[experimental] Li2B4O7 (at 546.07 nm, in the basal plane, 298 K): refractive index = 1.613
[experimental] ZnFe(SO4)2(OH)(H2O)4 (P21/m, at 589 nm, chaidamuite, middle principal value): refractive index = 1.64
[experimental] KI (Fm-3m, at 589 nm, B1): refractive index = 1.668
[experimental] (NH4)2PdCl4 (at 589 nm, in the basal plane): refractive index = 1.723
[experimental] Rb2Cd(SO4)2(H2O)6 (at 434 nm, middle principal value): refractive index = 1.4955
[experimental] AlP0.4Sb0.6 (at 1300 nm): refractive index = 3.1
[experimental] Ca3(PO4)2 (at 589 nm, along c): refractive index = 1.604
[experimental] SiO2 (at 589 nm, tridymite, orthorhombic, greatest principal value): refractive index = 1.473
[experimental] KCa4FSi8O20(H2O)8 (at 589 nm, apophyllite, sample isotropic in Na light, in the basal plane): refractive index = 1.5418
[experimental] SiO2 (powder, pigment, single average value): refractive index = 1.55
[experimental] AlSb (at the band-gap energy): refractive index = 3.5
[experimental] Ca2CoSi2O7 (at 589 nm, greatest principal value): refractive index = 1.6764